compound, source, unit cell
La2CuO4 (orthorhombic distorted K2NiF4 type), measured, a = 5.366 Å
Na2Ce(Si6O14OH)(H2O)1.5 (sazhinite-(Ce)), measured, "a = 7.5 Å, b = 15.62 Å, c = 7.35 Å"
"HgBa2Ca2Cu3O8 (Hg-1223, sample with maximum Tc)", measured, a = 3.852 Å
CoSO3(H2O)2.5 (tetragonal), measured, "a = 9.45 Å, c = 10.2 Å"
"Dy (α' (oC4), low-temperature phase, below -187 C)", measured, "a = 3.595 Å, b = 6.184 Å, c = 5.678 Å"
La26Co10.2Ga6.8 (Sm26(CoxGa1-x)17 type), measured, "a = 12.28 Å, c = 15.38 Å"
"PuMn2 (Fd-3m, MgCu2 type)", measured, a = 7.292 Å
Zn4Be3(SiO4)3S (genthelvite), measured, a = 8.112 Å
ScCoC2 (PbFCl-type or UCoC2-type structure), measured, "a = 3.334 Å, c = 7.292 Å"
"NH4H2PO4 (tetragonal, point group -42m)", measured, c = 7.564 Å
Li2CO3 (zabuyelite), measured, a = 8.361 Å
"MnP (distorted NiAs type, 298 K)", measured, "a = 5.916 Å, b = 5.26 Å, c = 3.173 Å"
CeClH2 (R-3m), measured, "a = 3.963 Å, c = 29.84 Å"
"NH4H2AsO4 (at the phase transition temperature, 216 K)", measured, "a = 7.679 Å, c = 7.715 Å"
SnSe (orthorhombic), measured, "a = 11.57 Å, b = 4.19 Å, c = 4.46 Å"
"In2Ni (tetragonal, distorted CaF2 type)", measured, "a = 6.19 Å, c = 6.12 Å"
"CeSn3 (Pm-3m, L1_2)", measured, a = 4.71 Å
"Ce (Fm-3m, fcc, 293 K)", measured, a = 5.153 Å
"Yb3Al5O12 (Ia-3d, garnet)", measured, a = 11.931 Å
Gd3Sc2Ga3O12 (garnet), measured, a = 12.561 Å
"Be (Im-3m, β, bcc, 1518 K)", measured, a = 2.546 Å
"LuFeZn2O5 (P63/mmc, (1,2)-type)", measured, "a = 3.377 Å, c = 22.13 Å"
Tl(ClO4)3(H2O)6 (Fm-3m), measured, a = 11.482 Å
KAl2(Si3Al)O10(OH)2 (2M2 dioctahedral mica), measured, "a = 8.965 Å, b = 5.175 Å, c = 20.31 Å"
SrCeO3 (orthorhombic perovskite type), measured, "a = 5.986 Å, b = 8.531 Å, c = 6.125 Å"
Tb2.4Pb0.4S4 (cubic), measured, a = 8.395 Å
Mn3O4 (distorted spinel), measured, "a = 8.13 Å, c = 9.43 Å"
Na2LaGeO4(OH), measured, "a = 9.574 Å, b = 7.55 Å, c = 7.004 Å"
CaBa(CO3)2 (alstonite), measured, "a = 8.77 Å, b = 6.11 Å, c = 4.99 Å"
"SiO2 (high cristobalite, 563 K)", measured, a = 7.16 Å
"ReN0.43 (Pm-3m, Fe4N type)", measured, a = 3.92 Å
"ErCo2.4Ga0.6 (P63/mmc, CeNi3 type)", measured, "a = 5.042 Å, c = 16.23 Å"